Laboratory data

Experiments find that TiO2 (P42/mnm, polycrystal, rutile) has a longitudinal speed of sound of 9.2 km/s.
Experiment gives NaAlSi2O6 (jadeite) a longitudinal speed of sound of 8.8 km/s.
Experiment gives Mg65Cu25Gd10 (amorphous) a longitudinal speed of sound of 4.3 km/s.
Experiment gives Al (quasi-isotropic, 298 K) a longitudinal speed of sound of 6.4 km/s.
Experiments find that Gd3Ga5O12 (garnet, Hill average of single-crystal constants, adiabatic, 298 K) has a longitudinal speed of sound of 6.4 km/s.
Experiments find that TeO2 (tetragonal, Hill average from single-crystal constants, 298 K) has a longitudinal speed of sound of 3.5 km/s.
Experiment gives Mg0.8Fe0.2SiO3 (pyroxene) a longitudinal speed of sound of 7.8 km/s.
Experiments find that Cu (isotropic material) has a longitudinal speed of sound of 4.7 km/s.
Experiment gives Be4B (ceramic, contains BeO and BeB2 impurities and some porosity) a longitudinal speed of sound of 13 km/s.
Experiment gives BaF2 (along [100], 298 K) a longitudinal speed of sound of 4.3 km/s.
Experiment gives SrSO4 (celestite, isotropic polycrystal average) a longitudinal speed of sound of 5 km/s.
Experiment gives PbS (galena, mean value for mineral) a longitudinal speed of sound of 3.8 km/s.